formula	density (experimental) [g/cm³]
Zn (polycrystal, commercial, 0.08% Pb)	7.14
Ca (298 K)	1.53
KAg(NO3)2	3.22
(Lu0.912Y0.088)2SiO5 (C2/c, Ce-doped, from X-rays, 298 K)	7.173
Mg6(OH)8Si4O10 (antigorite, 298 K)	2.618
Ta2O5 (298 K)	7.93
PbFCl (matlockite)	7.21
Fe2(SO4)3(H2O)9 (coquimbite, given as specific gravity)	2.1
Cu3(IO3)6(H2O)2 (P-1, bellingerite, measured specific gravity)	4.89
SnO2 (cassiterite, specific gravity of natural mineral)	7
CdS (Ag-activated)	4.8
Mg3Sb2 (hexagonal, 298 K)	3.99